Laboratory data

[experimental] N2H5Cl (solid): formation enthalpy = -196 kJ/mol
[experimental] CaSeO4: formation enthalpy = -1120 kJ/mol
[experimental] SnS2 (trigonal): formation enthalpy = -168 kJ/mol
[experimental] CdO (298 K): formation enthalpy = -254.6 kJ/mol
[experimental] HoOCl (298 K): formation enthalpy = -991 kJ/mol
[experimental] NaCN (298 K): formation enthalpy = -94 kJ/mol
[experimental] CaCN2 (298 K): formation enthalpy = -350.6 kJ/mol
[experimental] NiSO4(H2O)6 (tetrahedral): formation enthalpy = -2682.8 kJ/mol
[experimental] SnI2 (298 K): formation enthalpy = -143.5 kJ/mol
[experimental] PbSeO3 (monoclinic, 298 K): formation enthalpy = -537.6 kJ/mol
[experimental] LiCl (cubic, 298 K): formation enthalpy = -408.8 kJ/mol
[experimental] Be3B2O6 (298 K): formation enthalpy = -3104 kJ/mol
[experimental] Fe(OH)2 (amorphous): formation enthalpy = -569 kJ/mol
[experimental] PuF3: formation enthalpy = -1552 kJ/mol
[experimental] MgTiO3 (geikelite, 298.15 K): formation enthalpy = -1572.8 kJ/mol
[experimental] PbSiO3 (alamosite, 298.15 K): formation enthalpy = -1144.9 kJ/mol
[experimental] CoS2 (Pa-3, cattierite, 298 K): formation enthalpy = -140.2 kJ/mol
[experimental] NaHSeO3 (298.15 K): formation enthalpy = -760.1 kJ/mol
[experimental] Ni3S2: formation enthalpy = -210 kJ/mol
[experimental] Zr(SO4)2(H2O)4 (orthorhombic): formation enthalpy = -3647 kJ/mol
[experimental] GeTe (298 K): formation enthalpy = -33.4 kJ/mol
[experimental] MgSiO3 (Pbcn, 298 K): formation enthalpy = -1544 kJ/mol
[experimental] KClO4 (298 K): formation enthalpy = -433 kJ/mol
[experimental] P4O10 (Fdd2, orthorhombic, 298 K): formation enthalpy = -3096 kJ/mol